Experimental results

formula & method & quadrupole splitting [mm/s] \\
\hline
La1.65Ba0.35CuO4 (ceramic, tetragonal, dilute 57Fe probe on Cu site, for Fe, 298 K) & experiment & 1.19 \\
Ti0.72Fe2.28O4 (Fd-3m, spinel, Fe2+ doublet, paramagnetic state, for Fe, 423 K) & experiment & 1.01 \\
NaSn(OH)3 (for Sn) & experiment & 2.29 \\
Fe(ClO4)2(H2O)6 (deuterated, for Fe, 298 K) & experiment & 1.34 \\
Fe0.1Mg0.9O (Fe2+, for Fe) & experiment & 0.34 \\
Ge0.50Te0.50 (amorphous, film, mean value, as-sputtered, for Te) & experiment & 6.17 \\
FeSO4 (for Fe, 298 K) & experiment & 2.7 \\
LiSn (1a site, for Sn, 298 K) & experiment & 1.09 \\
KFe3(SO4)2(OH)6 (jarosite, octahedral Fe3+ site, for Fe, 298 K) & experiment & 1.23 \\
YFe2 (amorphous, for Fe, 80 K) & experiment & 0.495 \\
TeCl4 (for Te, 80 K) & experiment & 5.4 \\
FeOOH (lepidocrocite, paramagnetic doublet, for Fe, 298 K) & experiment & 0.53 \\